Values from experiment

As measured, ZnTe (direct, 0 K) is found to have a band gap of 2.4 eV.